SbCl5 by measurement -> melting point 276 K
WB (β, orthorhombic, congruent) by measurement -> melting point 2940 K